Laboratory data

[experimental] Ni3N: density = 7.91 g/cm³
[experimental] Na2HAsO4(H2O)7 (298 K): density = 1.87 g/cm³